Laboratory data

[measured] MgO (Fm-3m, periclase, elastic, 298 K): Debye temperature = 941 K
[measured] ZnTe (300 K): Debye temperature = 260 K
[measured] La (double hcp (α), 298 K): Debye temperature = 135 K
[measured] B (from data near half the Debye temperature, calorimetric): Debye temperature = 1220 K
[measured] FeS2 (pyrite, from elastic constants, S2 counted as one unit, elastic): Debye temperature = 615 K
[measured] PbS (from measured mean sound velocity, elastic, 300 K): Debye temperature = 213 K
[measured] Pt (low-temperature limit, calorimetric, 1 to 20 K): Debye temperature = 229 K
[measured] U (high-temperature value, from half the Debye temperature up to it, calorimetric): Debye temperature = 162 K